- Al2SiO4F1.962(OH)0.038 (at 589 nm, topaz, middle principal value): refractive index (experimental) 1.6104